BiPO4 (approximate value) was studied experimentally, and its band gap equals 4.2 eV.
SiC (P63mc, 4H, below 5 K) was studied experimentally, and its band gap equals 3.26 eV.